Measured properties

Researchers measured KBr (at 10000 nm) and found that its refractive index is 1.5242. When LiYF4 (at 578 nm, undoped, in the basal plane) is measured, the refractive index is 1.455. When CaCO3 (powder, typical pigment, single average value) is measured, the refractive index is 1.58. Researchers measured Ca2Mg5Si8O22(OH)2 (C2/m, at 589 nm, tremolite, middle principal value) and found that its refractive index is 1.614. Researchers measured Na3PO4(H2O)12 (at 589 nm, in the basal plane) and found that its refractive index is 1.4486. When CoCe(NO3)6(H2O)8 (at 589 nm, least principal value) is measured, the refractive index is 1.577. Researchers measured K2SO4 (Pnma, at 589 nm, arcanite, orthorhombic, middle principal value, 293 K) and found that its refractive index is 1.4946. Researchers measured Na8KSi9O18(OH)9(H2O)19 (P21/c, at 589 nm, megacyclite, greatest principal value) and found that its refractive index is 1.481. Researchers measured AlPO4 (at 1000 nm, rhombohedral, along c) and found that its refractive index is 1.5245. When MgSO4(H2O) (C2/c, at 589 nm, kieserite, least principal value) is measured, the refractive index is 1.523. Researchers measured HgI2 (at 632 nm, red, in the basal plane, 298 K) and found that its refractive index is 2.62. Researchers measured Na0.87Ca0.13Al1.13Si2.87O8 (at 589 nm, plagioclase (oligoclase-albite), natural, An13, middle principal value) and found that its refractive index is 1.5381. When VOSO4(H2O)5 (P21/c, at 589 nm, minasragrite, least principal value) is measured, the refractive index is 1.513. Researchers measured NaAlSi2O6 (at 589 nm, jadeite, least principal value) and found that its refractive index is 1.655. When CsI (at 10000 nm) is measured, the refractive index is 1.73. When YAlO3 (Pnma, at 589 nm, doped with about 1 at.% Nd, middle principal value, 300 K) is measured, the refractive index is 1.946.